According to lab measurements, LaNi4.5Al0.5H5.24 (for H) has an activation energy of diffusion of 280 meV.
In the laboratory, TiFeH (for H) shows an activation energy of diffusion of 330 meV.
According to lab measurements, ZrMn2H3.4 (P63/mmc, C14, for H, 160 to 400 K) has an activation energy of diffusion of 160 meV.
In the laboratory, Nb (Im-3m, bcc, dilute H, above 270 K, for H) shows an activation energy of diffusion of 106 meV.
In the laboratory, Ni (Fm-3m, fcc, for D) shows an activation energy of diffusion of 401 meV.
According to lab measurements, Ni (dilute tritium, for T) has an activation energy of diffusion of 395 meV.
In the laboratory, Mg2NiH4 (β, for H, 300 to 430 K) shows an activation energy of diffusion of 480 meV.
According to lab measurements, LaNi4BH1.4 (for H) has an activation energy of diffusion of 400 meV.